Sb2O4 | lab-measured | formation enthalpy -209 kcal/mol
HClO4(H2O) (orthorhombic, 298 K) | lab-measured | formation enthalpy -91 kcal/mol
Na2Si2O5 (crystalline, from the elements, 298 K) | lab-measured | formation enthalpy -591 kcal/mol
Cr7H2 | lab-measured | formation enthalpy -3.8 kcal/mol